Measured properties

Experiments find that C (diamond, 800 K) has a linear thermal expansion coefficient of 3.7 10⁻⁶/K.

Experiment gives B (273 to 373 K) a linear thermal expansion coefficient of 5 10⁻⁶/K.

Experiments find that RbI has a linear thermal expansion coefficient of 43 10⁻⁶/K.

Experiment gives Be2C (ceramic, 2 to 12 wt% impurities or additions, over 90% dense, 298 to 872 K) a linear thermal expansion coefficient of 10.1 10⁻⁶/K.